Experimental results

- CaF2 (at 435 nm, Eu-activated scintillator): refractive index (measured) 1.4
- C (diamond, infrared ATR crystal): refractive index (measured) 2.4
- K2S2O6 (at 405 nm, along c, 298 K): refractive index (measured) 1.5
- Ba2GeO4 (at 589 nm, orthorhombic, greatest principal value): refractive index (measured) 1.9
- Ca3Al2Si3O12 (at 589 nm, grossularite): refractive index (measured) 1.7
- NaAlCO3(OH)2 (at 589 nm, least principal value): refractive index (measured) 1.5
- KCu(CN)2 (at 589 nm, greatest principal value): refractive index (measured) 1.7
- CaWO4 (I41/a, at 589 nm, scheelite, in the basal plane): refractive index (measured) 1.9
- Na4P2O7(H2O)10 (at 589 nm, monoclinic, middle principal value): refractive index (measured) 1.5
- KNbO3 (at 3000 nm, orthorhombic, greatest principal value, 295 K): refractive index (measured) 2.2
- CaAl4Si2O10(OH)2 (at 589 nm, margarite, average for natural mineral, middle principal value): refractive index (measured) 1.6
- Ti (film, at 436 nm): refractive index (measured) 2
- NaCl (Fm-3m, at 2076 nm, rock salt): refractive index (measured) 1.5
- NiSO4(H2O)6 (at 589 nm, retgersite, in the basal plane): refractive index (measured) 1.5
- MgSO4(H2O)3 (Pbca, at 589 nm, greatest principal value): refractive index (measured) 1.5
- InP (film, at 700 nm, evaporated layer): refractive index (measured) 3.4
- LiNbO3 (at 632.8 nm, Li-rich, Li/Nb = 0.996, vapour transport equilibrated, along c, 298 K): refractive index (measured) 2.2
- TiSi2 (at 399.9 nm, C54, along b): refractive index (measured) 2.1
- CaB2Si2O8 (at 589 nm, danburite, least principal value): refractive index (measured) 1.6
- MgO (Fm-3m, at 589 nm, periclase, synthetic): refractive index (measured) 1.7
- ZnSe (film, IR): refractive index (measured) 2.4
- MnO (at 589 nm, cubic): refractive index (measured) 2.2
- NH4Cl (Pm-3m, at 589 nm, CsCl type): refractive index (measured) 1.6
- Na0.4Ca0.6Al1.6Si2.4O8 (at 589 nm, plagioclase (labradorite), least principal value): refractive index (measured) 1.6
- ZnFe2(SO4)4(H2O)14 (P-1, at 589 nm, lishizhenite, greatest principal value): refractive index (measured) 1.6
- PbNb4O11 (at 457.9 nm, along a, 298 K): refractive index (measured) 2.5
- CaMoO4 (at 589 nm, pawellite, in the basal plane): refractive index (measured) 2
- BaTi0.99Fe0.01O3 (film, at 532 nm): refractive index (measured) 1.8
- CaAl2Si6O16(H2O)4 (at 589 nm, yugawaralite, middle principal value): refractive index (measured) 1.5
- NH4Cl (at 527 nm, solid): refractive index (measured) 1.6
- AlF(OH)2 (P21/c, at 589 nm, zharchikhite, least principal value): refractive index (measured) 1.5
- AgGaS2 (at 5300 nm, in the basal plane): refractive index (measured) 2.4